Experimental results

compound	linear thermal expansion coefficient (measured) [10⁻⁶/K]
BaTiO3 (above the Curie point, 413 to 1473 K)	14
Si3N4 (ceramic, sintered SSN, 293 to 1273 K)	3.3
HgS (F-43m, zincblende, 300 K)	7.7
Cr0.964Si0.036 (98Cr-2Si by weight, well-annealed, provisional values, 700 K)	11
ThSiO4 (β, monoclinic, along b, 573 K)	4.8
Co (273 to 373 K)	13.4
CdS (hexagonal, along c)	4
Al2O3 (ceramic, α, 99.5% alumina, commercial sintered ceramic, 298 to 973 K)	8.1
Sn (α, 300 K)	5.2
Si3N4 (ceramic, α, mean up to the stated temperature)	3.7
B2O3 (amorphous, glass, below Tg, 300 to 500 K)	15
Al (82 to 289 K)	18.5
Mn (298 K)	22.5
Be12Nb (provisional smoothed values, 10% uncertainty, 1700 K)	22.1
LaMnO3 (undoped, 308 to 1373 K)	11.2
Ho2O3 (Ia-3, C-type rare earth, approximate common value for several sesquioxides, 933 to 1803 K)	9.4
GaAs (300 K)	5.73
SiC (4H, along c)	4.68
Zr (P63/mmc, hcp, along a, 293 K)	5.65
TiN (Fm-3m, NaCl type)	9.3
CrB2 (hexagonal)	10.5
Al (wire)	22
La0.7Sr0.3VO3 (oxygen-nonstoichiometric (3-delta), in 4% H2-Ar, 823 to 1223 K)	11.5
S (biaxial crystal, first principal axis)	21.4